| Material | Eg (eV) |
|---|---|
| Nb2B5 | 0 |
| NiB | 0 |
| B12Sc | 0 |
| Cr3B4 | 0 |